Cs2MgSn3Se8 is known to have a band gap of 1.92 eV. SnBr2 is a wide-gap material. Its band gap is 3.4 eV. What is the band gap of ZnSnO3? It is approximately 3.5 eV. Cs2SnP2Se6 is known to have a band gap of about 2.06 eV.